[experimental] CaMoO4 (ceramic, at microwave frequency): static permittivity = 10.8
[experimental] SiO2 (α-quartz, along c, 298 K): static permittivity = 4.6
[experimental] GaAs (cubic, constant stress): static permittivity = 12.5
[experimental] KAl2(AlSi3O10)(OH)2 (muscovite, at 1 kHz, ruby mica, 299 K): static permittivity = 5.4